Reported measurements

In the laboratory, DyMo6S8 shows a Néel temperature of 0.4 K. According to lab measurements, LuFeO3 (Pnma, distorted perovskite, canted antiferromagnet with weak ferromagnetism) has a Néel temperature of 625 K. According to lab measurements, K0.8Fe1.6Se2 (245 phase, sqrt5 x sqrt5 Fe-vacancy order, approximate; block antiferromagnetic order) has a Néel temperature of 559 K. In the laboratory, CoRh2O4 (spinel) shows a Néel temperature of 25 K. In the laboratory, Mn3Si (Fm-3m, DO3 type) shows a Néel temperature of 23 K. According to lab measurements, DyCrO3 (orthorhombic perovskite) has a Néel temperature of 146 K. According to lab measurements, CsMnBr3(H2O)2 (orthorhombic) has a Néel temperature of 5.75 K. In the laboratory, La0.7Gd0.3TiO3 (Pnma) shows a Néel temperature of 100 K. In the laboratory, Nd2B5 (P21/c) shows a Néel temperature of 32.7 K. In the laboratory, DyRh2Si2 shows a Néel temperature of 52 K. According to lab measurements, Dy0.6Lu0.4Ni2B2C (polycrystal, approximate) has a Néel temperature of 6 K. In the laboratory, SmFeAsO (film, approximate, films on oxide substrates) shows a Néel temperature of 150 K. According to lab measurements, HoRh2Si2 (I4/mmm, ThCr2Si2 type, highest of successive magnetic transitions) has a Néel temperature of 29.1 K. According to lab measurements, Ba4Ir3O10 (crystal grown in a magnetic field (field-altered)) has a Néel temperature of 125 K. In the laboratory, LuMn6Ge6 shows a Néel temperature of 509 K. According to lab measurements, TbNiAl2 (Cmcm, polycrystal, MgCuAl2 type, upper of two transitions; second at 11.7 K) has a Néel temperature of 20 K. In the laboratory, TbNiGe (Pnma, TiNiSi type) shows a Néel temperature of 18 K. In the laboratory, Fe3(PO4)2(OH)3(H2O)5 (ferristrunzite) shows a Néel temperature of 43 K. According to lab measurements, ScMnO3 (P63cm, hexagonal) has a Néel temperature of 120 K. In the laboratory, SrMnO3 (4H, three-dimensional order; dimer spins align below 350 K) shows a Néel temperature of 270 K. According to lab measurements, EuFe2As2 (Fe sublattice SDW order, with structural transition) has a Néel temperature of 190 K. According to lab measurements, FeCl2(H2O)4 (approximate value) has a Néel temperature of 1 K. According to lab measurements, CuMnO2 (C2/m, crednerite) has a Néel temperature of 65 K. According to lab measurements, Mn3Zn0.6Ge0.4N (Pm-3m, ceramic, antiperovskite, approximate) has a Néel temperature of 370 K. In the laboratory, Ru2MnSi shows a Néel temperature of 313 K. According to lab measurements, Gd2O2S (ceramic, approximate, magnetic phase transition) has a Néel temperature of 5.2 K. In the laboratory, FeO (wüstite, approximate; nonstoichiometric Fe1-xO, varies with x) shows a Néel temperature of 195 K. In the laboratory, Pr0.78Gd0.22B4 shows a Néel temperature of 17 K. According to lab measurements, Tb0.7Y0.3 (extrapolated to 1 bar from high-pressure data) has a Néel temperature of 186 K. In the laboratory, DyOOH (P21/m, monoclinic) shows a Néel temperature of 9 K. In the laboratory, GeNi2O4 (Fd-3m, spinel, lower of two successive transitions) shows a Néel temperature of 11.43 K. In the laboratory, UO2 (approximate) shows a Néel temperature of 30 K.